Experimental results

| formula | formation enthalpy [kJ/mol], experimental |
|---|---|
| Mn5Si3 (298 K) | -200 |
| SnTe3O8 (cubic, 298 K) | -1642 |